Measured properties

When CsBr is measured, the refractive index is 1.7. When Zr0.88Y0.24O2.12 (at 500 nm, 298 K) is measured, the refractive index is 2.2. Researchers measured CuCl (at 500 nm, 298 K) and found that its refractive index is 2. Researchers measured SiO2 (amorphous, at 589 nm, electromelted quartz (type I)) and found that its refractive index is 1.5. Researchers measured Bi4Ge3O12 (298 K) and found that its refractive index is 2.1. When NaBePO4 (at 671 nm, beryllonite, middle principal value) is measured, the refractive index is 1.6. When CoSO4(H2O)7 (monoclinic, single value listed) is measured, the refractive index is 1.5. Researchers measured SiO2 (amorphous, at 520 nm) and found that its refractive index is 1.5. Researchers measured Ca13Si10O28(OH)2F8(H2O)6 (R-3, at 589 nm, zeophyllite, along c) and found that its refractive index is 1.6. Researchers measured Na2Cu(CO3)2(H2O)3 (P21/c, at 589 nm, chalconatronite, least principal value) and found that its refractive index is 1.5. Researchers measured BaB2O4 (at 643.85 nm, β, in the basal plane) and found that its refractive index is 1.7. When LiSrAlF6 (colquiriite, Cr-doped laser crystal) is measured, the refractive index is 1.4.